compound, source, bond length [Å]
"CaAl2Si2O8 (P-1, anorthite, mean of T2ooo site, for Al-O)", measured, 1.746